{"formula": "MgB2 (film, 100 and 200 nm thick film on 6H-SiC)", "source": "lab-measured", "superconducting temperature [K]": 41}
{"formula": "UPd2Al3 (film)", "source": "lab-measured", "superconducting temperature [K]": 1.6}